MnI2 (298 K) by measurement -> formation enthalpy -59.3 kcal/mol
KCNO (cyanate, 298 K) by measurement -> formation enthalpy -98.5 kcal/mol
(Hg2N)2O by measurement -> formation enthalpy 76.3 kcal/mol
Na3P (P63/mmc, Na3As type) by measurement -> formation enthalpy -32 kcal/mol
TlCl by measurement -> formation enthalpy -48.58 kcal/mol
NdN (Fm-3m, NaCl type) by measurement -> formation enthalpy -73 kcal/mol
CuBr (298 K) by measurement -> formation enthalpy -25 kcal/mol
XeF4 (solid, 298 K) by measurement -> formation enthalpy -66 kcal/mol
ErBr3 (298 K) by measurement -> formation enthalpy -205 kcal/mol
Zn(OH)2 (ε, 298.15 K) by measurement -> formation enthalpy -153.74 kcal/mol
BaCl2(H2O) (298 K) by measurement -> formation enthalpy -278.4 kcal/mol
SnS by measurement -> formation enthalpy -25.8 kcal/mol